Values from experiment

- Te (4s, for Te): core-level binding energy (experimental) 169.4 eV
- V2O5 (V 3p, for V): core-level binding energy (experimental) 40 eV
- Fe2O3 (R-3c, film, hematite, 2p1/2, for Fe): core-level binding energy (experimental) 724.5 eV
- Nd2O3 (4f, ionization energy from vacuum level, main peak, for Nd): core-level binding energy (experimental) 13.4 eV
- ZnFe2O4 (1s, lattice oxygen, for O): core-level binding energy (experimental) 529.9 eV
- Fe2O3 (2p3/2, for Fe): core-level binding energy (experimental) 710.7 eV
- TeCl4 (4d, for Te): core-level binding energy (experimental) 44.3 eV
- TiC (film, Ti 2p3/2, nanocrystalline TiC in nc-TiC/a-C(Al) coating, for Ti): core-level binding energy (experimental) 454.9 eV
- Li2Si2O5 (polycrystal, monoclinic, Si 2p, recovered after crystallization at 2.5 GPa, for Si): core-level binding energy (experimental) 102.56 eV
- LaMnO3 (powder, perovskite, O 1s, lattice oxygen component, for O): core-level binding energy (experimental) 529.4 eV
- Mg (film, 2p, bulk component of metallic Mg overlayer on Alq3, for Mg): core-level binding energy (experimental) 49.6 eV
- K3Cr(CN)6 (3p, for Cr): core-level binding energy (experimental) 44.8 eV
- Ag2O (Ag 3d5/2, for Ag): core-level binding energy (experimental) 367.8 eV
- Mg3Si4O10(OH)2 (talc, 2p, for Si): core-level binding energy (experimental) 103.13 eV
- CdS (film, 2p3/2, chemical bath film containing some oxide and hydroxide, for S): core-level binding energy (experimental) 161.5 eV
- CrO2 (O 1s, average of database entries, for O): core-level binding energy (experimental) 529.3 eV